Laboratory data

- CsNiCl3: Curie-Weiss temperature (measured) -56 K
- NdCu4Ag (F-43m, polycrystal, AuBe5 type): Curie-Weiss temperature (measured) -9 K
- MnCrO3 (triclinic distorted ilmenite): Curie-Weiss temperature (measured) -380 K
- N2H6UF7: Curie-Weiss temperature (measured) -111 K
- Mn7Ga6 (1043 to 1133 K): Curie-Weiss temperature (measured) -480 K
- ErPd2Si2: Curie-Weiss temperature (measured) 0 K
- MnY4S7 (C2/m, monoclinic, Y5S7 type): Curie-Weiss temperature (measured) -20 K
- AgFe3(SO4)2(OH)6 (jarosite): Curie-Weiss temperature (measured) -803 K
- DyCoSi2 (Cmcm, CeNiSi2 type): Curie-Weiss temperature (measured) -8 K
- UAlNi (P-62m, Fe2P type, Curie-Weiss fit with temperature-independent term): Curie-Weiss temperature (measured) -7 K
- Fe3Si4O10(OH)2 (minnesotaite): Curie-Weiss temperature (measured) 38 K
- La0.5Ca0.5MnO3 (Curie-Weiss fit at 1610 Oe): Curie-Weiss temperature (measured) 248 K